Measured properties

As measured, AlN (P63mc, film, wurtzite, acceptor, for Zn) is found to have a defect level above the valence band of 740 meV.
As measured, GaAs (acceptor, cation site, for Be) is found to have a defect level above the valence band of 28 meV.
Al0.85Ga0.15As (acceptor, approximate, from donor-acceptor pair band, for Mg, 4.2 K) was studied experimentally, and its defect level above the valence band equals 35 meV.
As measured, CuGaSe2 (acceptor, Se-annealed crystal, for Cu vacancy) is found to have a defect level above the valence band of 60 meV.
InN (acceptor, approximate, low temperature, partially carrier-compensated layers, for Mg) was studied experimentally, and its defect level above the valence band equals 61 meV.
As measured, GaN (film, acceptor, approximate value, for Mg) is found to have a defect level above the valence band of 180 meV.
Si (double acceptor, -/2- transition, thermal activation energy of hole emission with T^0 prefactor, field (1.2-4.6)x10^4 V/cm, for Zn) was studied experimentally, and its defect level above the valence band equals 617 meV.
GaAs (acceptor on As site, ground state, for Si) was studied experimentally, and its defect level above the valence band equals 35.2 meV.
SiC (deep boron centre, for B) was studied experimentally, and its defect level above the valence band equals 650 meV.
As measured, SiC (4H, acceptor, hexagonal site, for Al) is found to have a defect level above the valence band of 198 meV.
As measured, InP (acceptor, P site, for C) is found to have a defect level above the valence band of 41 meV.
As measured, GaAs (shallow acceptor, for Zn, 20 K) is found to have a defect level above the valence band of 30.6 meV.
FeSi2 (film, β, acceptor, from valence band top at Y point, for Si vacancy, 77 K) was studied experimentally, and its defect level above the valence band equals 23 meV.
As measured, SiC (R3m, 15R, acceptor, c-site, for Ga, 4 K) is found to have a defect level above the valence band of 305 meV.
Ga0.47In0.53As (film, acceptor, approximate, for Mn) was studied experimentally, and its defect level above the valence band equals 50 meV.
InP (film, deep acceptor, approximate, MBE-grown, for Mn) was studied experimentally, and its defect level above the valence band equals 240 meV.
SiC (P63mc, 4H, acceptor, for Al) was studied experimentally, and its defect level above the valence band equals 180 meV.
GaSb (acceptor, for Si, 1.8 K) was studied experimentally, and its defect level above the valence band equals 9.4 meV.
As measured, GaP (acceptor, Ga site, low temperature, for Zn) is found to have a defect level above the valence band of 70 meV.
Ge (acceptor, substitutional site, for Mn) was studied experimentally, and its defect level above the valence band equals 160 meV.
As measured, SiC (P63mc, 6H, acceptor, for Al) is found to have a defect level above the valence band of 220 meV.
As measured, ZnO (acceptor, O site, for P) is found to have a defect level above the valence band of 130 meV.
ZnSe (film, acceptor, shallow, corrected to unstrained ZnSe, for O) was studied experimentally, and its defect level above the valence band equals 84 meV.
SiC (cubic, acceptor, for Al) was studied experimentally, and its defect level above the valence band equals 257 meV.
As measured, ZnSe (acceptor, Zn site, with central-cell correction, for Na, 4.2 K) is found to have a defect level above the valence band of 102 meV.
As measured, Si (substitutional acceptor, 0/-, for Tl) is found to have a defect level above the valence band of 250 meV.
As measured, Ge (acceptor, neutral, ground state, for B) is found to have a defect level above the valence band of 10.47 meV.
As measured, GaAs (film, hole trap, apparent thermal activation energy, LPE layer, for Cu) is found to have a defect level above the valence band of 440 meV.
As measured, CdTe (acceptor, substitutional on Cd site, for Li) is found to have a defect level above the valence band of 58 meV.
As measured, Si (acceptor, for Ga) is found to have a defect level above the valence band of 72.7 meV.
As measured, Ge (acceptor, for Ga) is found to have a defect level above the valence band of 11.3 meV.
Ge (double acceptor, assignment to Cu-Li not definitive, for Cu-Li complex) was studied experimentally, and its defect level above the valence band equals 100 meV.